Reported measurements

By experiment, one obtains for Nb35Ti15Zr50 a superconducting temperature of 8.95 K.